Values from experiment

Measurements on NH4F (hexagonal, 298 K) yield a formation enthalpy of -467 kJ/mol.
Measurements on TeCl4 (298.15 K) yield a formation enthalpy of -326.35 kJ/mol.
Measurements on CaBr2 (Pnnm, 298 K) yield a formation enthalpy of -683.3 kJ/mol.
By experiment, one obtains for Ag2CO3 (P21, monoclinic, 298 K) a formation enthalpy of -505.8 kJ/mol.
Measurements on Na2SO4(H2O)10 (298 K) yield a formation enthalpy of -4328.8 kJ/mol.
Measurements on K2CrO4 (Pnma, orthorhombic, 298 K) yield a formation enthalpy of -1383 kJ/mol.
By experiment, one obtains for NaCNO a formation enthalpy of -400 kJ/mol.
By experiment, one obtains for ZnBr2(H2O)2 (298 K) a formation enthalpy of -937 kJ/mol.
By experiment, one obtains for Na2O2 (298 K) a formation enthalpy of -511.2 kJ/mol.
By experiment, one obtains for MoCl2 (298 K) a formation enthalpy of -288.4 kJ/mol.
Measurements on PCl5 (298 K) yield a formation enthalpy of -443.5 kJ/mol.
Measurements on NaH3(SeO3)2 (298.15 K) yield a formation enthalpy of -1316.6 kJ/mol.
By experiment, one obtains for TlBr (Pm-3m, B2, 298.15 K) a formation enthalpy of -173.2 kJ/mol.
Measurements on K2S (298 K) yield a formation enthalpy of -367.8 kJ/mol.
By experiment, one obtains for Ta2N (298 K) a formation enthalpy of -272.8 kJ/mol.
By experiment, one obtains for BeSO4(H2O) (298.15 K) a formation enthalpy of -1523.8 kJ/mol.